## C (Fd-3m, film, diamond, nanocrystalline film, softened by grain boundaries)
Lab-measured results
Poisson's ratio: 0.034

## Si3N4 (ceramic, hot pressed, commercial grade HS-130, 298 K)
Lab-measured results
Poisson's ratio: 0.22

## SiC (ceramic, hot pressed)
Lab-measured results
Poisson's ratio: 0.17

## Ba8Al15Si31 (sample A, density 3.196 g/cm3, 298 K)
Lab-measured results
Poisson's ratio: 0.246